Laboratory data

ZrO2 (P42/nmc, polycrystal, tetragonal, transformed cubic single crystal, first cycle, 1463 to 1773 K) | measured | linear thermal expansion coefficient 9.93 10⁻⁶/K
Al2O3 (in the basal plane, 123 K) | measured | linear thermal expansion coefficient 0.9 10⁻⁶/K
Ar (solid, 20 K) | measured | linear thermal expansion coefficient 150 10⁻⁶/K
NaF (Fm-3m, rocksalt) | measured | linear thermal expansion coefficient 34 10⁻⁶/K